Laboratory data

Experiment gives Ti2AlC0.5N0.5 (300 K) a resistivity of 43 μΩ cm.
Experiment gives Au0.5Pt0.5 (quenched single-phase solid solution, approximate maximum) a resistivity of 44 μΩ cm.
Experiment gives Cu0.256Au0.744 (alloy, composition converted from wt%, 400 K) a resistivity of 12 μΩ cm.
Experiments find that Be (600 K) has a resistivity of 13 μΩ cm.
Experiments find that Pd (273 K) has a resistivity of 9.8 μΩ cm.
Experiments find that Cd (291 K) has a resistivity of 7.6 μΩ cm.
Experiments find that PtSi (film, formed by Pt/Si reaction) has a resistivity of 30 μΩ cm.
Experiments find that Au (conductivity, rounded to integer) has a resistivity of 2.2 μΩ cm.
Experiment gives Pd0.827Cr0.173 (electrical conductivity, 873 K) a resistivity of 100 μΩ cm.
Experiments find that NbC0.975 (porous sample, corrected for porosity, 298 K) has a resistivity of 28 μΩ cm.
Experiments find that Ga (orthorhombic, near room temperature, exact temperature unclear, along a) has a resistivity of 17 μΩ cm.
Experiment gives Po (β, 298 K) a resistivity of 44 μΩ cm.